Task: give the experimental result for YbBr3(H2O)6 (monoclinic).
Answer: unit cell a = 9.92 Å, b = 6.69 Å, c = 8.05 Å

Task: give the experimental result for ReO2 (β, orthorhombic).
Answer: unit cell a = 4.81 Å, b = 5.64 Å, c = 4.6 Å